Laboratory data

| formula | diffusion prefactor D0 [cm²/s], measured |
|---|---|
| Sn0.01Zr0.99 (polycrystal, for Zr, 923 to 1100 K) | 5 |
| Na2Si2O5 (amorphous, glass, self-diffusion, for Na, 493 to 673 K) | 0.0067 |
| AgCl (Fm-3m, NaCl type, for Cl, 573 to 673 K) | 85 |
| W (for Nb, 1578 to 2640 K) | 3 |
| Ti (polycrystal, β, lower-energy term of two, for Ni, 1198 to 1873 K) | 0.0092 |
| NaAlSi3O8 (albite, Ab97-99 composition, for O, 623 to 1073 K) | 2.3e-09 |
| Al (chemical interdiffusion, 0-0.2 at% Cu, for Cu, 778 to 908 K) | 0.29 |
| LiF (for F, 873 to 1063 K) | 61 |
| Pb0.13Tl0.87 (for Pb) | 17 |
| Ag0.55Mg0.45 (β, for Ag, 873 to 973 K) | 0.69 |
| Co0.891Ni0.109 (for Co, 1417 to 1570 K) | 0.21 |
| Fe0.478Al0.522 (Pm-3m, B2, for Fe, 1173 to 1423 K) | 60 |
| Sm2O3 (polycrystal, oxygen pressure 0.04 to 0.4 atm, for O, 973 to 1273 K) | 6e-06 |
| Mg (chemical diffusion, solid solution range, for Ce, 773 to 871 K) | 450 |
| V (polycrystal, for P, 1473 to 1723 K) | 0.025 |
| Ag (for Ge) | 0.084 |